Values from experiment

Experiments find that TiO2 (P42/mnm, ceramic, rutile, guideline value, technical ceramic) has a density of 4.26 g/cm³. Experiment gives Na2Nb4O11 (C2/c, directly measured density) a density of 4.75 g/cm³. Experiment gives AgMg (beta', 500 K) a density of 5.955 g/cm³. Experiment gives C (P63/mmc, graphite, specific gravity of mineral) a density of 2.3 g/cm³. Experiments find that AlSb has a density of 4.28 g/cm³. Experiments find that Pu (ε, cubic) has a density of 16.51 g/cm³. Experiments find that BiBr3 has a density of 5.604 g/cm³. Experiment gives MnS2 (hauerite) a density of 3.5 g/cm³. Experiments find that K5.69Na0.37Ca1.93Ba0.40Mg0.01Si21.38Al10.55Fe0.02O64(H2O)19.6 (Immm, merlinoite, calculated from X-ray cell, 100 K) has a density of 2.177 g/cm³. Experiments find that Mg(UO2)2(PO4)1.64(AsO4)0.36(H2O)10 (saléeite, natural mineral, As:P = 1:4.5) has a density of 3.27 g/cm³. Experiment gives AmI3 (R-3, BiI3 type) a density of 6.35 g/cm³. Experiment gives CdCe2S4 (I-43d, Th3P4 type, calculated from X-ray cell) a density of 5.27 g/cm³.